As measured, NbO2 (film, 3d3/2, in mixed niobium oxide film, for Nb) is found to have a core-level binding energy of 209.5 eV.
As measured, Hf0.37Ti0.75O2 (film, 1s, component assigned to Hf-O, PEALD film with C and Cl residue, for O, 298 K) is found to have a core-level binding energy of 531.65 eV.
As measured, TiN (film, N 1s, fitted component of mixed oxynitrided surface layer, for N) is found to have a core-level binding energy of 396.98 eV.
As measured, WO3 (powder, monoclinic, O 1s, lattice oxygen, for O) is found to have a core-level binding energy of 530.2 eV.
As measured, Pd0.402Ag0.598 (3d5/2, for Ag) is found to have a core-level binding energy of 367.6 eV.
Ba (4p1/2, for Ba) was studied experimentally, and its core-level binding energy equals 192.1 eV.
As measured, Na2Al2Si3O10(H2O)2 (natrolite, 2p, for Al) is found to have a core-level binding energy of 74.25 eV.
As measured, Co (2p3/2, for Co, 298 K) is found to have a core-level binding energy of 778.2 eV.
As measured, Al2O3 (2p, C 1s = 285.0 eV reference, for Al) is found to have a core-level binding energy of 74.1 eV.
La2O3 (3d5/2, higher-energy component of split line, for La) was studied experimentally, and its core-level binding energy equals 837.8 eV.
As measured, Be (1s, for Be) is found to have a core-level binding energy of 111.4 eV.
As measured, Pd (3d5/2, bulk component, Pd(100) under O2 and CO gas, for Pd) is found to have a core-level binding energy of 334.9 eV.